Measurements on Cs (heat of sublimation at 25 C, 298 K) yield a cohesive energy of 78.7 kJ/mol.